Experimental results

compound, source, refractive index
"NH4MgPO4(H2O)6 (at 589 nm, middle principal value)", measured, 1.5
"Na3SO4OH (at 589 nm, greatest principal value)", measured, 1.5
"LiNbO3 (at 454.5 nm, Li-rich, Li/Nb = 0.996, vapour transport equilibrated, along c, 298 K)", measured, 2.3
"(NH4)2Mg(SO4)2(H2O)6 (at 589 nm, boussingaultite, least principal value)", measured, 1.5
"SiO2 (amorphous, film, antireflection coating)", measured, 1.4
"CoSiF6(H2O)6 (at 589 nm, along c)", measured, 1.4
"YLiF4 (tetragonal, Nd-doped, along c)", measured, 1.5
MgO (mean value over 0.35-7.0 um), measured, 1.7